Reported measurements

[experimental] PbTiO3 (P4mm, tetragonal perovskite): ferroelectric Curie temperature = 493 °C
[experimental] BaTiO3 (ceramic, diffuse maximum at 1 kHz, submicron grains): ferroelectric Curie temperature = 125 °C
[experimental] CaBi4Ti4O15 (approximate value): ferroelectric Curie temperature = 790 °C
[experimental] Bi0.44Pb0.56Sc0.25Ga0.19Ti0.56O3 (ceramic, perovskite): ferroelectric Curie temperature = 501 °C
[experimental] La2Ti2O7 (ceramic): ferroelectric Curie temperature = 1461 °C
[experimental] K0.46Na0.54NbO3 (ceramic, K4CuNb8O23-added (hard)): ferroelectric Curie temperature = 398 °C
[experimental] Ba0.85Ca0.15Ti0.90Zr0.10O3 (ceramic, perovskite): ferroelectric Curie temperature = 93 °C
[experimental] BaTiO3 (tetragonal-cubic transition, approximate): ferroelectric Curie temperature = 105 °C
[experimental] Bi0.5Pb0.5Sc0.25Co0.25Ti0.5O3 (ceramic, perovskite, from permittivity maximum): ferroelectric Curie temperature = 470 °C
[experimental] KNbO3 (tetragonal to cubic, on heating): ferroelectric Curie temperature = 412 °C
[experimental] CaBi4Ti4O15 (approximate): ferroelectric Curie temperature = 790 °C
[experimental] BaTiO3 (ceramic, approximate, donor-doped semiconducting): ferroelectric Curie temperature = 130 °C
[experimental] KNbO3 (tetragonal to cubic transition): ferroelectric Curie temperature = 435 °C
[experimental] NaNO2 (ferroelectric to incommensurate phase transition; paraelectric only above 164 C): ferroelectric Curie temperature = 162.5 °C
[experimental] Bi4Ti2.96W0.02Cr0.02O12 (ceramic): ferroelectric Curie temperature = 651 °C
[experimental] (Eu0.5Tb0.5)2(MoO4)3: ferroelectric Curie temperature = 170 °C
[experimental] Bi2NdTi1.5W0.5O9 (Cmc21, ceramic, orthorhombic Aurivillius m=2): ferroelectric Curie temperature = 165 °C
[experimental] Bi0.36Pb0.64Sc0.36Ti0.64O3 (ceramic, undoped): ferroelectric Curie temperature = 437 °C
[experimental] Sn2P2S6: ferroelectric Curie temperature = 66 °C
[experimental] BaBi2Nb2O9 (layer-structure oxide, ferroelectricity marked uncertain): ferroelectric Curie temperature = 200 °C
[experimental] (PbFe0.5Nb0.5O3)0.93(PbTiO3)0.07 (approximate, morphotropic phase boundary composition): ferroelectric Curie temperature = 140 °C
[experimental] KNbO3 (on heating, cubic-tetragonal transition): ferroelectric Curie temperature = 425 °C
[experimental] Pb3ZnNb2O9: ferroelectric Curie temperature = 140 °C
[experimental] Na0.5K0.5NbO3 (ceramic, approximate, undoped, permittivity peak): ferroelectric Curie temperature = 420 °C
[experimental] Ba0.97Dy0.03Ti0.97Sc0.03O3 (ceramic, permittivity maximum, diffuse transition): ferroelectric Curie temperature = 80 °C
[experimental] Pb(Zr0.52Ti0.48)O3 (approximate, at morphotropic phase boundary): ferroelectric Curie temperature = 370 °C
[experimental] FeS: ferroelectric Curie temperature = 137 °C
[experimental] Ba0.85Bi0.075K0.075TiO3 (ceramic, perovskite): ferroelectric Curie temperature = 168 °C
[experimental] Ba0.8K0.1Bi0.1TiO3 (approximate): ferroelectric Curie temperature = 240 °C
[experimental] LiNbO3 (approximate, congruent composition (48.6 mol% Li2O)): ferroelectric Curie temperature = 1100 °C
[experimental] K0.458325Na0.458325Li0.05335Ag0.03Nb0.97Sb0.03O3 (ceramic, perovskite): ferroelectric Curie temperature = 395 °C
[experimental] BaBi2Nb2O9 (film, two-layered Aurivillius, pulsed laser ablated film): ferroelectric Curie temperature = 220 °C